formula, source, standard entropy [cal/(mol K)]
"Be(OH)2 (β, 298 K)", experimental, 11
Al (298.1 K), experimental, 6.769
PbS2O3, experimental, 35.4
"SiO2 (low-temperature solid phase, 298 K)", experimental, 10.06